Values from experiment

Experiments find that Sm10(SiO4)6O3 (apatite, for O) has an activation energy of ionic conduction of 0.79 eV.